Laboratory data

- CeBe1.4Al2.6 (I4/mmm, BaAl4 type): unit cell (measured) a = 4.16 Å, c = 10.59 Å
- Yb (fcc): unit cell (measured) a = 5.479 Å
- CeB6 (Pm-3m, CaB6 type): unit cell (measured) a = 4.141 Å
- GdMn3Ni2 (hexagonal): unit cell (measured) a = 5.252 Å, c = 17.17 Å
- CdNaPO4 (olivine type, Pnma setting): unit cell (measured) a = 10.832 Å, b = 6.494 Å, c = 5.055 Å
- AgVO3 (α): unit cell (measured) a = 10.437 Å, b = 9.89 Å, c = 5.532 Å
- NdP (Fm-3m, NaCl type): unit cell (measured) a = 5.838 Å
- Se3.7S4.3 (γ-sulphur type): unit cell (measured) a = 8.4 Å, b = 13.26 Å, c = 9.37 Å